Experimental results

- LaF3: formation enthalpy (measured) -1699 kJ/mol
- Nd2S3: formation enthalpy (measured) -1100 kJ/mol
- Fe3C (Pnma, cementite, 298 K): formation enthalpy (measured) 25.1 kJ/mol
- Ti3O5 (monoclinic, 298 K): formation enthalpy (measured) -2456 kJ/mol
- SnSe (298.15 K): formation enthalpy (measured) -88.7 kJ/mol
- ZrC (Fm-3m, cubic, NaCl-type): formation enthalpy (measured) -202.1 kJ/mol
- AgF(H2O)2 (298 K): formation enthalpy (measured) -799.7 kJ/mol
- TiH2 (298 K): formation enthalpy (measured) -144.3 kJ/mol
- TlCl (cubic): formation enthalpy (measured) -203.7 kJ/mol
- H0.72VO2.5 (298 K): formation enthalpy (measured) -835.18 kJ/mol
- Na2O (298 K): formation enthalpy (measured) -425 kJ/mol
- PdCl2 (298 K): formation enthalpy (measured) -171.5 kJ/mol